Measured properties

formula & method & melting point [°C] \\
\hline
Cu2O & experiment & 1210 \\